Experimental results

As measured, CsI (Pm-3m, CsCl structure, near 0 K, calorimetric, 0 K) is found to have a Debye temperature of 128 K.

As measured, PbMo6S8 (effective value at room temperature, approximate, calorimetric, 298 K) is found to have a Debye temperature of 400 K.

W (Im-3m, bcc, 298 K) was studied experimentally, and its Debye temperature equals 310 K.

As measured, NdOs4Sb12 (filled skutterudite, from fit with added Einstein term for Nd, calorimetric) is found to have a Debye temperature of 255 K.

K (average value) was studied experimentally, and its Debye temperature equals 99 K.

As measured, RbIn(SO4)2(H2O)12 (counted per ion, not per atom, elastic) is found to have a Debye temperature of 129 K.

Si was studied experimentally, and its Debye temperature equals 674 K.

LiF was studied experimentally, and its Debye temperature equals 722 K.

TaC0.83 (calorimetric) was studied experimentally, and its Debye temperature equals 434 K.

As measured, Bi1.6Pb0.4Sr1.6Ba0.4Ca2Cu3O10 (Bi-2223, Cp from thermal conductivity and diffusivity; oxygen content assumed; single value fails over full temperature range, calorimetric, 130 to 190 K) is found to have a Debye temperature of 510 K.

As measured, K (0 K) is found to have a Debye temperature of 89 K.

As measured, CsBr (Pm-3m, CsCl type, calorimetric) is found to have a Debye temperature of 130 K.

V3Si was studied experimentally, and its Debye temperature equals 530 K.

As measured, Pd (low-temperature limit, calorimetric, 0 K) is found to have a Debye temperature of 280 K.

TiNi2Sn (Heusler) was studied experimentally, and its Debye temperature equals 290 K.

As measured, Cr (calorimetric) is found to have a Debye temperature of 600 K.

Sn (low-temperature limit, calorimetric, 0 K) was studied experimentally, and its Debye temperature equals 195 K.

Mo (fit where Cv is about half the Dulong-Petit value, calorimetric) was studied experimentally, and its Debye temperature equals 380 K.

As measured, ZnTe (zincblende, 300 K) is found to have a Debye temperature of 204 K.

As measured, Sn (β, white, 298 K) is found to have a Debye temperature of 170 K.

As measured, TiS2 (powder, from T^3 term, counting one atom per formula unit, calorimetric) is found to have a Debye temperature of 234 K.

Dy (calorimetric, 298 K) was studied experimentally, and its Debye temperature equals 158 K.

As measured, Mg2SiO4 (Pnma, forsterite, calorimetric) is found to have a Debye temperature of 900 K.

AgI (β) was studied experimentally, and its Debye temperature equals 116 K.